Experimental results

In the laboratory, Na2ZrSi6O15(H2O)3 (elpidite, Pmma setting) shows a unit cell of c = 7.4 Å.
According to lab measurements, GaSe (P-6m2, ε) has a unit cell of a = 3.75 Å, c = 15.9 Å.
In the laboratory, TiO2 (bronze, TiO2(B)) shows a unit cell of a = 12.17 Å, b = 3.74 Å, c = 6.51 Å.
In the laboratory, ScRe2 (P63/mmc, MgZn2 type) shows a unit cell of a = 5.27 Å, c = 8.59 Å.
In the laboratory, SrZn5 (orthorhombic) shows a unit cell of a = 5.32 Å, b = 6.72 Å, c = 13.15 Å.
According to lab measurements, Zr3Hg (Pm-3n, A15) has a unit cell of a = 5.56 Å.
According to lab measurements, MgAl2O4 (Fd-3m, spinel, quenched from 1073 K) has a unit cell of a = 8.083 Å.
According to lab measurements, Fe3(PO4)2(H2O)8 (vivianite) has a unit cell of a = 10.059 Å, b = 13.415 Å, c = 4.696 Å.
In the laboratory, RhF5 shows a unit cell of a = 12.338 Å, b = 9.917 Å, c = 5.517 Å.
In the laboratory, LiMn2O4 (Fd-3m, spinel, 298 K) shows a unit cell of a = 8.225 Å.
According to lab measurements, TiTe2 (film, TiTe2 layers within intergrowth with (Bi,Sb)2Te3) has a unit cell of a = 3.77 Å.
In the laboratory, NaFe3(OH)4(PO4)2(H2O)2 (P41212, cyrilovite) shows a unit cell of a = 7.325 Å, c = 19.328 Å.
According to lab measurements, LaYbO3 (GdFeO3 type, Pbn21) has a unit cell of a = 5.838 Å, b = 6.028 Å, c = 8.402 Å.
In the laboratory, Cu3As (I-43d, cubic, domeykite) shows a unit cell of a = 9.59 Å.
In the laboratory, SiO2 (MX-1 tridymite, average structure, 295 K) shows a unit cell of a = 8.6 Å, b = 5.01 Å, c = 16.43 Å.
According to lab measurements, Li0.5Al2.5O4 (ordered low-temperature primitive cubic) has a unit cell of a = 7.908 Å.
In the laboratory, MnNi0.82Fe0.18Ge (P63/mmc, polycrystal, Ni2In type, annealed ribbon, nominal composition, 298 K) shows a unit cell of a = 4.092 Å, c = 5.39 Å.
In the laboratory, Ba0.8Sr0.2TiO3 (powder, cubic) shows a unit cell of a = 3.97 Å.
In the laboratory, TiH2 (δ (fcc), hydrogen-saturated, H/M = 2.0) shows a unit cell of a = 4.424 Å.
In the laboratory, Fe2O3 (maghemite) shows a unit cell of a = 8.36 Å.
According to lab measurements, FeNi2S4 (Fd-3m, violarite, spinel type) has a unit cell of a = 9.53 Å.
According to lab measurements, Ba2PrBiO6 (polycrystal, monoclinic B-site ordered double perovskite) has a unit cell of a = 6.204 Å, b = 6.169 Å, c = 8.701 Å.
In the laboratory, Ca7Mg7.25Si14 (P6/mmm) shows a unit cell of a = 12.696 Å, c = 4.403 Å.
According to lab measurements, Na6Mg2(SO4)(CO3)4 (Fd-3, powder, tychite, artificial crystals) has a unit cell of a = 13.9 Å.